- Fe (fcc, for C): activation energy of diffusion (measured) 131 kJ/mol
- KAlSi3O8 (K-feldspar, Pb interdiffusion, Or93, for Pb, along perpendicular to (010), 1023 to 1323 K): activation energy of diffusion (measured) 301.7 kJ/mol
- Al (for Cu): activation energy of diffusion (measured) 141.7 kJ/mol
- Pb (above 400 K, for Ag): activation energy of diffusion (measured) 60.3 kJ/mol
- Al (polycrystal, for Tl, 737 to 862 K): activation energy of diffusion (measured) 152.7 kJ/mol
- Fe (ferrite (α, bcc), paramagnetic state, for Fe): activation energy of diffusion (measured) 240 kJ/mol
- Ca9NaMg(PO4)7 (merrillite, 3He, meteoritic mineral, for He): activation energy of diffusion (measured) 136 kJ/mol
- Fe (fcc, for C): activation energy of diffusion (measured) 144.21 kJ/mol
- Ni (polycrystal, for Nd, 973 to 1373 K): activation energy of diffusion (measured) 250.5 kJ/mol
- V0.02Zr0.98 (polycrystal, for Zr, 1166 to 1480 K): activation energy of diffusion (measured) 120.79 kJ/mol
- Ni (dilute, for Si): activation energy of diffusion (measured) 271 kJ/mol
- Ge (for Ni, 973 to 1148 K): activation energy of diffusion (measured) 88 kJ/mol